Values from experiment

ZnO (P63mc, at 600 nm, wurtzite, along c) by measurement -> refractive index 2
NaMgF3 (Pnma, at 589 nm, neighborite, mean, nearly isotropic) by measurement -> refractive index 1.4
KCl (at 546 nm, 293 K) by measurement -> refractive index 1.5
AgCl (visible, rounded) by measurement -> refractive index 2
PbO2 (P42/mnm, at 589 nm, plattnerite, rutile type, mean) by measurement -> refractive index 2.3
Si (at 800 nm, 298 K) by measurement -> refractive index 3.7
Al2Si2O5(OH)4 (powder, at 589 nm, kaolin, single value for birefringent pigment powder) by measurement -> refractive index 1.6
Cu2Cl(OH)3 (P21/m, at 589 nm, botallackite, least principal value) by measurement -> refractive index 1.8
Na2BaMnTiB2Si6O20 (at 589 nm, tienshanite) by measurement -> refractive index 1.7
NaAlSiO4 (at 589 nm, nepheline, natural, 3.57 wt% K2O, in the basal plane) by measurement -> refractive index 1.5
HAl(UO2)4(PO4)4(H2O)16 (at 589 nm, sabugalite, least principal value) by measurement -> refractive index 1.6
Si (amorphous, at 413.3 nm, sensitive to preparation and hydrogen content) by measurement -> refractive index 4.4
SnSe2 (at 589 nm, middle principal value) by measurement -> refractive index 3.3
Na3PO4(H2O) (at 589 nm, greatest principal value) by measurement -> refractive index 1.5
Na2Ge4O9 (P63/m, in the basal plane) by measurement -> refractive index 1.7
Mn2SiO4 (at 589 nm, tephroite, middle principal value) by measurement -> refractive index 1.8
CaNi(CN)4(H2O)5 (at 578 nm, orthorhombic, middle principal value) by measurement -> refractive index 1.6
CaF2 (at 589.2 nm, synthetic, 328 K) by measurement -> refractive index 1.4
Na3Fe(SO4)3(H2O)3 (at 589 nm, along c) by measurement -> refractive index 1.6
LiMnPO4 (at 589 nm, lithiophilite, middle principal value) by measurement -> refractive index 1.7
In (at 800 nm) by measurement -> refractive index 1.5
KCa4FSi8O20(H2O)8 (at 589 nm, apophyllite, sample isotropic in Na light, along c) by measurement -> refractive index 1.5
BeAl6O10 by measurement -> refractive index 1.8
FeO (at 589 nm, approximate value) by measurement -> refractive index 2.3